NaSbO3 (E2_2 type (ilmenite)) by measurement -> unit cell a = 5.33 Å, c = 15.98 Å